Laboratory data

Experiment gives Si (A center, electron trap, for vacancy-oxygen pair) a defect level below the conduction band of 0.19 eV.

Experiment gives Si (n-type, thermal activation energy for electron emission, T^2-corrected, for defect containing two Se atoms) a defect level below the conduction band of 0.19 eV.

Experiment gives Si (substitutional, for Cu) a defect level below the conduction band of 0.16 eV.

Experiment gives Si (for V) a defect level below the conduction band of 0.446 eV.